NiO exhibits a bandgap of 3.85 eV.

SrNiSn3 is metallic, so its bandgap is 0 eV.